With a bandgap of around 0.2 eV, GeSbBiTe4 is a narrow-gap material. For CsBi4Te6, the bandgap is about 0.1 eV.